compound	elastic constant C12 (lab-measured) [GPa]
Eu8Ga16Ge30 (298 K)	41
Rb (cubic, 170 K)	2.5
Si (Fd-3m, diamond, p-type, 160 ohm cm, 298 K)	64
InP (298 K)	58
KCl (300 K)	6.6
TlAl(SO4)2(H2O)12 (298 K)	13
(NH4)2Cd2(SO4)3 (P213, cubic)	30
CdS (hexagonal)	53
V (cubic, 150 K)	119
KH2PO4 (293 K)	-6.3
Y3Fe5O12 (adiabatic, 298 K)	108
Al (298 K)	64
Ge (298 K)	49
RbI (Fm-3m, B1, adiabatic, 298 K)	3.8
CaSO4 (anhydrite, 298 K)	17
Mo	167
LiF (298 K)	48
RbBr (fcc, adiabatic, 300 K)	4.9
Fe2SiO4 (fayalite, 300 K)	96
GaAs (F-43m, zincblende)	54
Sn (white, 198 K)	58
Ru (P63/mmc, hcp, 923 K)	188
NaClO3 (299 K)	14
CaMg(CO3)2 (dolomite, 298 K)	71